formula, source, linear thermal expansion coefficient [10⁻⁶/K]
"Mg2SiO4 (ceramic, forsterite, mean up to 200 C)", experimental, 9.8
"VC0.77 (cubic, 298 to 1273 K)", experimental, 7.38